Reported measurements

- ZnS (polycrystal, vapor deposited, 298 K): linear thermal expansion coefficient (experimental) 7 10⁻⁶/K